Reported measurements

| composition | saturation magnetisation [T], measured |
|---|---|
| YbFeO3 (weak ferromagnetism of canted antiferromagnet) | 0.014288 |
| Li0.42Zn0.27Ti0.11Mn0.1Fe2.1O4 (ceramic, spinel, saturation induction Bs, sintered 900 C with 0.3 wt% Bi2O3 + 0.2 wt% Li2CO3 aid, 4.78 g/cm3) | 0.3407 |
| Fe80B11Si9 (amorphous, 298 K) | 1.6 |
| Y2NdFe5O12 (Ia-3d, garnet) | 0.193 |